Measured properties

Task: give the experimental result for BaSO4 (barite, at about 100 MHz, along c).
Answer: static permittivity 7.7

Task: give the experimental result for Al2O3 (film, gaseously anodized).
Answer: static permittivity 8.5

Task: give the experimental result for K0.5Na0.5Ta0.05Nb0.95O3 (ceramic, doped with 0.4 mol% Fe, 93% dense, at 1 kHz).
Answer: static permittivity 490

Q: What static permittivity has been measured for Si (diamond, 298 K)?
A: 11.8.

Task: give the experimental result for InP (RF substrate value).
Answer: static permittivity 12.4

Q: What static permittivity has been measured for MgSO4(H2O)7 (orthorhombic, static (infinite wavelength), along b)?
A: 6.05.

Q: What static permittivity has been measured for InSb (zincblende)?
A: 16.8.

Task: give the experimental result for Pb0.2Ca0.8Fe0.5Nb0.5O3 (ceramic, at microwave frequency).
Answer: static permittivity 53

Task: give the experimental result for MgF2 (polycrystal, Irtran 1, at 8.5 to 12 GHz).
Answer: static permittivity 5.1

Q: What static permittivity has been measured for Mn(NH4)2(SO4)2(H2O)6 (monoclinic, static (infinite wavelength), along b)?
A: 6.83.

Q: What static permittivity has been measured for Ca0.73Nd0.18TiO3 (ceramic, at 3.07 GHz)?
A: 141.

Q: What static permittivity has been measured for PrGaO3 (orthorhombic, at 1 MHz)?
A: 24.

Q: What static permittivity has been measured for InP (labelled high frequency)?
A: 12.4.

Task: give the experimental result for TiO2 (P42/mnm, rutile, natural mineral sample, in the basal plane).
Answer: static permittivity 80

Q: What static permittivity has been measured for SiO2 (quartz, in the basal plane, 293 K)?
A: 4.4.

Task: give the experimental result for GaN (P63mc, wurtzite, low frequency, along a).
Answer: static permittivity 9.5

Q: What static permittivity has been measured for Er2BaCuO5 (ceramic, microwave frequency)?
A: 13.5.

Q: What static permittivity has been measured for BeO (ceramic, 99.5% pure, at 1 kHz)?
A: 6.7.

Q: What static permittivity has been measured for Pb(Ti0.48Zr0.52)O3 (ceramic, poled, perpendicular to poling axis, constant stress)?
A: 1180.

Task: give the experimental result for LiNbO3 (in the basal plane).
Answer: static permittivity 82.9

Task: give the experimental result for Co(NH4)2(SO4)2(H2O)6 (along a).
Answer: static permittivity 6.13

Q: What static permittivity has been measured for NaNO2 (small alternating voltage, along b, 298 K)?
A: 8.

Task: give the experimental result for Pb0.98Sr0.02ZrO3 (ceramic, orthorhombic perovskite, approximate value).
Answer: static permittivity 103

Task: give the experimental result for K0.46Na0.46Ag0.08Nb0.92Ta0.08O3 (ceramic, at 10 kHz).
Answer: static permittivity 683